Q: What unit cell has been measured for CoBe12 (I4/mmm, ThMn12 type)?
A: a = 7.237 Å, c = 4.249 Å.

Task: give the experimental result for ZrF4 (monoclinic).
Answer: unit cell a = 9.57 Å, b = 9.93 Å, c = 7.73 Å

Task: give the experimental result for Ti(HPO4)2(H2O) (α-ZrP type, monoclinic).
Answer: unit cell a = 8.631 Å, b = 5.002 Å, c = 16.176 Å

Q: What unit cell has been measured for BaNdSn2S6 (orthorhombic)?
A: a = 4.01 Å, b = 19.761 Å, c = 11.841 Å.

Task: give the experimental result for GaP0.6As0.4.
Answer: unit cell a = 5.53 Å

Task: give the experimental result for GaF3 (R-3c, VF3 type).
Answer: unit cell a = 5 Å, c = 12.97 Å

Task: give the experimental result for Ca5(PO4)3(OH) (clinohydroxylapatite, apatite-(CaOH)-M, monoclinic, P21/b setting, gamma = 120 deg).
Answer: unit cell a = 9.445 Å, b = 18.853 Å, c = 6.878 Å

Q: What unit cell has been measured for PbGa6Te10 (rhombohedral)?
A: a = 14.452 Å.

Task: give the experimental result for In2Se3 (R3m, α, rhombohedral).
Answer: unit cell a = 4.05 Å, c = 28.77 Å

Q: What unit cell has been measured for Pr2(SO4)3(H2O)8 (monoclinic)?
A: a = 18.453 Å, b = 6.83 Å, c = 13.69 Å.

Q: What unit cell has been measured for ZnLiAs (C1)?
A: a = 5.94 Å.

Q: What unit cell has been measured for NI5(NH3) (P63mc)?
A: a = 8.425 Å, c = 8.765 Å.

Q: What unit cell has been measured for Si (Si-IV (hexagonal diamond), refitted to observed d-spacings; hexagonal structure questioned, 298 K)?
A: a = 3.82 Å.

Task: give the experimental result for Ba3SmInS6 (R-3c, K4CdCl6 type).
Answer: unit cell a = 12.063 Å, c = 13.853 Å

Task: give the experimental result for H4V2O6 (duttonite).
Answer: unit cell a = 8.8 Å, b = 3.95 Å, c = 5.96 Å

Q: What unit cell has been measured for BeMg3Al8O16 (P63mc, taaffeite)?
A: a = 5.687 Å, c = 18.34 Å.

Q: What unit cell has been measured for AgGaGeS4 (orthorhombic)?
A: c = 6.877 Å.

Q: What unit cell has been measured for Na3Sm2(BO3)3 (powder)?
A: a = 5.059 Å, b = 11.042 Å, c = 7.032 Å.

Task: give the experimental result for SrFe12O19 (P63/mmc, magnetoplumbite).
Answer: unit cell c = 23.08 Å

Q: What unit cell has been measured for LiLa3GeS7 (hexagonal)?
A: a = 10.349 Å, c = 5.809 Å.

Q: What unit cell has been measured for Pr2O2Te?
A: a = 4.06 Å, c = 12.83 Å.

Task: give the experimental result for Yb2S3 (Ia-3, θ, Mn2O3 type).
Answer: unit cell a = 12.449 Å

Task: give the experimental result for CdTiO3 (orthorhombic perovskite).
Answer: unit cell a = 5.305 Å, b = 5.421 Å, c = 7.618 Å

Task: give the experimental result for PrKMnMoO6 (powder, double perovskite, 298 K).
Answer: unit cell a = 10.415 Å, b = 9.854 Å, c = 13.145 Å